Laboratory data

SiC (F-43m, 3C, acceptor, approximate value, for Al) by measurement -> defect level above the valence band 200 meV
GaP (acceptor, P site, ground state, for Si) by measurement -> defect level above the valence band 204 meV
GaAs (acceptor, one of two levels, for Li) by measurement -> defect level above the valence band 23 meV
GaN (film, acceptor, Mg+P co-implanted, annealed at 1100 °C, for Mg) by measurement -> defect level above the valence band 171 meV
Si (acceptor, ionization energy, for B) by measurement -> defect level above the valence band 44.5 meV
SiC (R3m, 15R, acceptor, first hexagonal site, for Al) by measurement -> defect level above the valence band 206 meV
Si (acceptor, ground-state ionization energy, for Tl) by measurement -> defect level above the valence band 247.67 meV
Ge (acceptor ionization energy, for Cu) by measurement -> defect level above the valence band 43 meV
ZnO (shallow acceptor, approximate, for Na) by measurement -> defect level above the valence band 300 meV
GaP (acceptor, for Cd) by measurement -> defect level above the valence band 103.2 meV
GaN (film, acceptor, activation energy after 775 C anneal, approximate, for Mg) by measurement -> defect level above the valence band 170 meV
Si (substitutional acceptor, 0/-, for B) by measurement -> defect level above the valence band 45 meV